Reported measurements

| composition | density [kg/m³], lab-measured |
|---|---|
| Al (polycrystal, 99.8% commercial purity) | 2700 |
| Fe3C (near eutectic temperature with iron) | 7200 |
| As (293 K) | 5733 |
| K2CO3 (293 K) | 2428 |
| As (rhombohedral, 299 K) | 5778 |
| P (white (colourless)) | 1820 |
| Fe0.717Al0.283 (298 K) | 6500 |
| C60 (fcc buckminsterfullerene, 293 K) | 1650 |